{"formula": "Ti0.61Nb0.39 (polycrystal, annealed 800 °C and water quenched)", "source": "lab-measured", "Vickers hardness [kgf/mm²]": 150}
{"formula": "BN (ceramic, cubic, HV1)", "source": "lab-measured", "Vickers hardness [kgf/mm²]": 4000}
{"formula": "Nb (99.95% pure)", "source": "lab-measured", "Vickers hardness [kgf/mm²]": 80}
{"formula": "Au0.93Pt0.07 (single-phase solid solution)", "source": "lab-measured", "Vickers hardness [kgf/mm²]": 60}